Reported measurements

Q: What saturation magnetisation has been measured for Y1.88Lu0.2Ca0.92Ge0.92Fe4.08O12 (garnet)?
A: 0.0171 T.

Task: give the experimental result for Fe (298 K).
Answer: saturation magnetisation 2.155 T